Experimental results

SiC (6H, acceptor, Si site, for V) by measurement -> defect level below the conduction band 0.7 eV
Si (for Rh) by measurement -> defect level below the conduction band 0.31 eV
Al2O3 (film, 20 nm thick ALD film, for O vacancy) by measurement -> defect level below the conduction band 1.51 eV
Si (donor, interstitial, for Ta) by measurement -> defect level below the conduction band 0.58 eV
CdTe (donor, singly ionised Cd_i+, for Cd interstitial) by measurement -> defect level below the conduction band 0.01 eV
Si (acceptor, (-/0), for divacancy) by measurement -> defect level below the conduction band 0.42 eV
Ge (donor or acceptor, for Co) by measurement -> defect level below the conduction band 0.31 eV
GaN (film, acceptor, optical threshold, approximate, for Mn) by measurement -> defect level below the conduction band 1.9 eV
Si (acceptor (-/0), activation enthalpy, n-type, for NiH complex) by measurement -> defect level below the conduction band 0.17 eV
Si (ion-implanted at Si-SiO2 interface, for Cd) by measurement -> defect level below the conduction band 0.2 eV
Si (acceptor, interstitial Mn, for Mn) by measurement -> defect level below the conduction band 0.12 eV
GaN (for Fe) by measurement -> defect level below the conduction band 0.94 eV